Experimental results

W by measurement -> work function 4.37 eV
C (Richardson constant phi_0, extrapolated to 0 K) by measurement -> work function 4.7 eV
Ag (Fm-3m, (111) face, fcc) by measurement -> work function 4.72 eV
C60 (film, fullerite, film on oxygen-plasma-treated, hydrocarbon-covered gold) by measurement -> work function 4.3 eV
Al ((100) face) by measurement -> work function 4.2 eV
C (graphite, highly oriented pyrolytic graphite, reference value for KPFM tip calibration) by measurement -> work function 4.6 eV
W ((100) face, bcc, mean of 8 values) by measurement -> work function 4.83 eV
Pd (W0 in W = W0 + alpha T, extrapolated to 0 K) by measurement -> work function 4.99 eV
CoO by measurement -> work function 4.6 eV
MoC by measurement -> work function 3.8 eV
Si ((111) face, n-type, 7x7 reconstructed, low temperature, flat band) by measurement -> work function 4.5 eV
SnS (300 K) by measurement -> work function 4.32 eV
Ta (bcc) by measurement -> work function 4.12 eV
Cd (P63/mmc, hexagonal close-packed) by measurement -> work function 4.07 eV
Ag (polycrystal, fcc, mean of 12 measurements) by measurement -> work function 4.34 eV
Zn by measurement -> work function 4.24 eV
Ag (clean surface in vacuum) by measurement -> work function 4.33 eV
Hf (P63/mmc, polycrystal, hcp) by measurement -> work function 3.6 eV
W ((116) face, Richardson value, A = 40 A/cm2/K2) by measurement -> work function 4.29 eV
CeC2 by measurement -> work function 2.49 eV
Ca24Al28O64 (2.3e+21 carriers per cm³, mayenite-type electride C12A7:e-, electride) by measurement -> work function 2.4 eV
Dy2O3 (effective work function, 1600 K) by measurement -> work function 2.75 eV
Au2O3 by measurement -> work function 5.8 eV
GaSb by measurement -> work function 4.25 eV
YB6 (extrapolated to 0 K; increases linearly with temperature) by measurement -> work function 2.22 eV
Pt (Richardson constant also fitted) by measurement -> work function 5.32 eV
Ag (average of widely scattered measurements) by measurement -> work function 4.23 eV
Zr by measurement -> work function 3.7 eV
Ta ((110) face, linear temperature fit extrapolated to 0 K) by measurement -> work function 4.8 eV
Cd (distorted hcp) by measurement -> work function 4.01 eV
W (film, deposited at 77 K, annealed at 438 K) by measurement -> work function 4.63 eV
Ba by measurement -> work function 2.35 eV